BaIrO3 has a 0.15 eV bandgap.

It takes 4.9 eV to lift an electron across the bandgap of LiH3(SeO3)2.